Laboratory data

According to lab measurements, Cu (RRR=50, 80 K) has a thermal conductivity of 500 W/(m K). According to lab measurements, Ga (along c, 300 K) has a thermal conductivity of 16 W/(m K). In the laboratory, Cr3C2 shows a thermal conductivity of 19 W/(m K). According to lab measurements, Si (1200 K) has a thermal conductivity of 26 W/(m K). According to lab measurements, Th (100 K) has a thermal conductivity of 60 W/(m K). In the laboratory, Al2O3 (ceramic, refractory alumina, 273.2 K) shows a thermal conductivity of 40 W/(m K). In the laboratory, Al2SiO5 (sillimanite, average of literature measurements, mostly 20-35 C, 298 K) shows a thermal conductivity of 9.9 W/(m K). According to lab measurements, K0.66Sn4.82Bi11.18Se22 (polycrystal, approximate value, heavily self-doped n-type ingot, 298 K) has a thermal conductivity of 1.5 W/(m K). According to lab measurements, ZrO2 (ceramic, 298 K) has a thermal conductivity of 3 W/(m K). In the laboratory, Si (bulk, 298 K) shows a thermal conductivity of 148 W/(m K). According to lab measurements, SrMoO4 (along a, 300 K) has a thermal conductivity of 4 W/(m K). According to lab measurements, MgAl2O4 (ceramic, spinel, 1473 K) has a thermal conductivity of 5.5 W/(m K).